Values from experiment

Measurements on Cr2N (hexagonal close-packed (L'3)) yield a density of 6.51 g/cm³.